Mo3Al (Pm-3n, A15, for Mo-Mo) was studied experimentally, and its bond length equals 2.5 Å.

As measured, KRuO4 (I41/a, scheelite type, for Ru-O) is found to have a bond length of 1.8 Å.

LiZn2Mo3O8 (metal-metal distance within Mo3 cluster, for Mo-Mo) was studied experimentally, and its bond length equals 2.6 Å.

As measured, Si (Fd-3m, diamond, for Si-Si) is found to have a bond length of 2.4 Å.

Li3FeN2 (Ibam, fluorite-derived, Li(1) site, mean over 4 neighbours, for Li-N) was studied experimentally, and its bond length equals 2.2 Å.

As measured, U3Si2 (tetragonal, for U-U) is found to have a bond length of 3.3 Å.

As measured, CsCr3O8 (Pnma, Cr(III)-O octahedral, average, for Cr-O) is found to have a bond length of 2 Å.

As measured, CaPo (Fm-3m, NaCl type (B1), for Ca-Po) is found to have a bond length of 3.3 Å.